Experimental results

Ni0.948Cr0.052 (for C, 873 to 1173 K) | measured | diffusion prefactor D0 0.3 cm²/s
Ge (for Ge) | measured | diffusion prefactor D0 25 cm²/s
Bi2O3 (for Bi, 983 to 1053 K) | measured | diffusion prefactor D0 0.451 cm²/s
SiO2 (quartz, for Na, along c, 873 to 1073 K) | measured | diffusion prefactor D0 0.007 cm²/s
U (Im-3m, γ, for Co) | measured | diffusion prefactor D0 0.00035 cm²/s
Fe0.975Sb0.025 (polycrystal, for Fe, 1169 to 1370 K) | measured | diffusion prefactor D0 0.51 cm²/s
Ag (for Co, 973 to 1214 K) | measured | diffusion prefactor D0 1.9 cm²/s
ZnO (in zinc vapor, for Zn, 1073 to 1463 K) | measured | diffusion prefactor D0 170 cm²/s
Ti (β, for O, 1023 to 1623 K) | measured | diffusion prefactor D0 0.14 cm²/s
Cu0.989Ni0.011 (for Cu) | measured | diffusion prefactor D0 1.86 cm²/s
Sm2O3 (self-diffusion, 99.998% pure, for O) | measured | diffusion prefactor D0 6e-06 cm²/s
Al0.9985Si0.0015 (polycrystal, for Zn, 673 to 837 K) | measured | diffusion prefactor D0 0.32 cm²/s
Fe (Fm-3m, fcc, for Nb) | measured | diffusion prefactor D0 0.75 cm²/s
Zr (polycrystal, β, for Co, 1193 to 1873 K) | measured | diffusion prefactor D0 0.00326 cm²/s
Nb0.54Ti0.46 (polycrystal, for Nb, 1473 to 2073 K) | measured | diffusion prefactor D0 0.08 cm²/s
Zn (for Zn, in the basal plane) | measured | diffusion prefactor D0 0.58 cm²/s
CdTe (Cd saturation, for Ga) | measured | diffusion prefactor D0 0.0175 cm²/s
KCl (for K, 873 to 1003 K) | measured | diffusion prefactor D0 137 cm²/s
Au (for Au, 983 to 1273 K) | measured | diffusion prefactor D0 0.13 cm²/s
CaF2 (for F, 943 to 1223 K) | measured | diffusion prefactor D0 19 cm²/s
NiAl (β, for Ni, 1273 to 1623 K) | measured | diffusion prefactor D0 4.5 cm²/s
Si (for Tl, 1517 to 1611 K) | measured | diffusion prefactor D0 1.37 cm²/s
Sn (β, for Sn, along c) | measured | diffusion prefactor D0 12.8 cm²/s
Bi2Se3 (for Sn, 633 to 813 K) | measured | diffusion prefactor D0 4e-09 cm²/s
Fe (γ, best fit to combined results, for Fe, 1323 to 1673 K) | measured | diffusion prefactor D0 0.5 cm²/s
Si (intrinsic doping conditions, for B) | measured | diffusion prefactor D0 1 cm²/s
Mo (for W, 2173 to 2541 K) | measured | diffusion prefactor D0 3.6 cm²/s
PbS (for Na, 522 to 586 K) | measured | diffusion prefactor D0 6.3 cm²/s
NaF (for F, 903 to 1213 K) | measured | diffusion prefactor D0 40000 cm²/s
CaCO3 (calcite, for Sr) | measured | diffusion prefactor D0 2.1e-09 cm²/s
Ge (for As, 853 to 923 K) | measured | diffusion prefactor D0 1.503 cm²/s
Ge (for O, 558 to 1033 K) | measured | diffusion prefactor D0 0.4 cm²/s